Experimental results

- SrRuO3 (film, epitaxial on SrTiO3, grown at 100 mTorr O2, slightly Ru-deficient): resistivity (measured) 224 μΩ cm
- Fe (commercial 99.95% purity): resistivity (measured) 10 μΩ cm